Reported measurements

compound	density (experimental) [g/cm³]
Fe7S8 (pyrrhotite)	4.7
KEuGeS4 (monoclinic, X-ray density, 167 K)	3.7
CaWO4 (scheelite, specific gravity, rounded to one figure)	6
Fe2B	7.3
SiO2 (amorphous, Type IV, dry synthetic)	2.2
BN (amorphous, 296 K)	2.3
CO2 (cubic, 194 K)	1.6
CdF2	6.3